Table 1. Band gap of some solids
Material	$E_g$ (eV)
KBa₂SnS₄Cl	2.3
K₂Ag₂SnS₄	2.66